- Mg2TiO4 (Fd-3m, cubic): density (measured) 3520 kg/m³
- Al2O3 (R-3c, sapphire): density (measured) 3980 kg/m³
- PrVO4 (I41/amd): density (measured) 4820 kg/m³
- Ag2O (290 K): density (measured) 7140 kg/m³
- BeO (P63mc, bromellite, 273 K): density (measured) 3020 kg/m³
- LiI (Eu-activated scintillator): density (measured) 4060 kg/m³
- Ti (P63/mmc, polycrystal, α, hcp, commercially pure, ASTM Grade 1): density (measured) 4510 kg/m³
- Mo (25 um fibre): density (measured) 10200 kg/m³
- (ZrO2)0.8891(Y2O3)0.1109 (cubic, 293 K): density (measured) 5950 kg/m³
- BaFe12O19 (P63/mmc, magnetoplumbite): density (measured) 5290 kg/m³
- Cr (1800 K): density (measured) 6700 kg/m³
- Pb3Si2O7 (R-3c): density (measured) 6840 kg/m³
- Zn (298 K): density (measured) 7140 kg/m³
- Zr0.91Ce0.09O2 (P21/c, ceramic, monoclinic, X-ray density, 298 K): density (measured) 5880 kg/m³
- Dy (α hcp, 297 K): density (measured) 8550 kg/m³
- Pb (200 K): density (measured) 11500 kg/m³